| compound | static permittivity, experimental |
|---|---|
| SrTiO3 (microwave) | 300 |
| Ag3AsS3 (proustite, unclamped, 20 MHz, along c, 298 K) | 20 |
| Al2O3 (ceramic, at 2460 MHz, 99.5% alumina, density 3.82 g/cm3, 295 K) | 8.95 |
| PbCd0.25Mn0.25W0.5O3 (ceramic, monoclinic perovskite, 293 K) | 450 |
| HfO2 (amorphous, film) | 25 |
| HgI2 (at 5 K or lower, along c, 5 K) | 8.5 |
| LiNbO3 (unclamped, congruent, doped 1 mol% ZrO2, in the basal plane, 298 K) | 84 |
| SiO2 (amorphous, at 1 kHz, low-hydroxyl higher-alkali silica, 298 K) | 3.95 |
| CaWO4 (scheelite, mineral, radio to microwave frequency, along c) | 9.5 |
| PbNb2O6 (ceramic, poled ceramic, along poling direction, 298 K) | 280 |
| BaTiO3 (ceramic, poled, clamped (constant strain), parallel to poling direction) | 1420 |
| CuCl (cubic (-43m), constant stress) | 10 |
| InSb (4 K) | 17.88 |
| NdGaO3 (orthorhombic, microwave frequencies) | 23 |
| Al2O3 (ceramic, at 10 MHz, 99.5% pure, density 3.86 g/cm3, 298 K) | 9.58 |
| NaF (at 1 kHz, 293 K) | 5.1 |
| HfO2 (film, monoclinic, gate insulator film in Pt/HfO2/n-GaN MOS capacitor) | 17.6 |
| GaP (F-43m, zincblende, 75.7 K) | 10.86 |
| Be3Al2Si6O18 (beryl, at about 100 MHz, bluish crystal, along c) | 5.55 |
| KNbO3 (at 100 kHz, along a, 298 K) | 140 |
| Ba2ZnSi2O7 (ceramic, microwave frequency) | 7.5 |
| Dy2O3 (polycrystal, 298 K) | 13.1 |
| Ca4.38Ni0.62Nb2TiO12 (ceramic, at microwave frequencies) | 42 |
| C (Fd-3m, diamond, at 200 GHz, CVD) | 5.669 |